Experiments find that MgO (magnesium end-member, 298 K) has a density of 3.6 g/cm³.

Experiment gives PbTe (303.2 K) a density of 8.2 g/cm³.